Laboratory data

Measurements on InAs (F-43m, zincblende, bottom edge of valence-band spectrum, uncorrected for broadening) yield a valence band width of 12.6 eV.